- Ag2SO4 (orthorhombic): unit cell (experimental) a = 10.26 Å, b = 12.7 Å, c = 5.818 Å